Measured properties

By experiment, one obtains for BiFeO3 (saturation value extrapolated from [012] hysteresis loop, approximate, along [001], 298 K) a spontaneous polarisation of 100 μC/cm².
Measurements on (NH4)2Cd2(SO4)3 (pseudo-cubic axes, ferroelectric phase, along [100], 93 K) yield a spontaneous polarisation of 0.5 μC/cm².
By experiment, one obtains for Gd2(MoO4)3 (orthorhombic, along c, 298 K) a spontaneous polarisation of 0.17 μC/cm².
By experiment, one obtains for BaTiO3 (tetragonal perovskite, 298 K) a spontaneous polarisation of 25 μC/cm².
Measurements on BaTiO3 (orthorhombic, orthorhombic polar axis a, along a, 273 K) yield a spontaneous polarisation of 31 μC/cm².
By experiment, one obtains for Sn2P2S6 (ferroelectric, 293 K) a spontaneous polarisation of 15 μC/cm².
By experiment, one obtains for NH4V(SO4)2(H2O)12 (along [111]) a spontaneous polarisation of 0.4 μC/cm².
By experiment, one obtains for LiH3(SeO3)2 (Pc, along perpendicular to (001), 298 K) a spontaneous polarisation of 15 μC/cm².
Measurements on NH4HSO4 (along [001]) yield a spontaneous polarisation of 0.3 μC/cm².
Measurements on Ba0.52Sr0.48Nb2O6 (300 K) yield a spontaneous polarisation of 29 μC/cm².